Experimental results

- Th2MnN3 (U2CrN3 type): unit cell (lab-measured) a = 3.79 Å, b = 3.55 Å, c = 12.83 Å
- CuSmPbS3 (orthorhombic): unit cell (lab-measured) a = 3.9 Å, b = 13.28 Å, c = 10.3 Å
- TiC0.955 (Fm-3m, B1 (NaCl type)): unit cell (lab-measured) a = 4.33 Å
- CsCl0.6Br0.4 (Fm-3m, Fm3m (rock-salt), 833 K): unit cell (lab-measured) a = 7.13 Å
- LuPd (Pm-3m, CsCl type): unit cell (lab-measured) a = 3.42 Å
- KDy2Fe4As4O2 (I4/mmm, 12442): unit cell (lab-measured) a = 3.87 Å, c = 30.6 Å
- SiO2 (low cristobalite, tetragonal): unit cell (lab-measured) a = 4.97 Å, c = 6.93 Å
- MgNi2 (P63/mmc, Ni2Mg type): unit cell (lab-measured) a = 4.82 Å, c = 15.8 Å
- Ca2Ti2O6 (Fd-3m, film, pyrochlore): unit cell (lab-measured) a = 9.9 Å
- Ca4Al2O6Fe2P2 (42622 type): unit cell (lab-measured) a = 3.69 Å, c = 14.93 Å
- CrB (I41/amd, MoB type (low-temperature modification)): unit cell (lab-measured) a = 2.94 Å, c = 15.72 Å
- Ba0.9La0.1Zr0.25Sn0.25In0.5O2.93H0.26 (hydrated at 250 °C, 298 K): unit cell (lab-measured) a = 4.19 Å
- Ga3Nb (I4/mmm, D022): unit cell (lab-measured) a = 3.79 Å, c = 8.73 Å
- Nd5Fe2B6 (R-3m, 100 K): unit cell (lab-measured) a = 5.44 Å, c = 24.13 Å
- Nb0.975O0.025 (oxygen dissolved in Nb wire): unit cell (lab-measured) a = 3.31 Å
- ZrRu2Zn20 (Fd-3m, powder): unit cell (lab-measured) a = 14.04 Å